Values from experiment

compound, source, density [g/cm³]
"Ni (Fm-3m, fcc)", measured, 8.85
Cu3P, measured, 7.15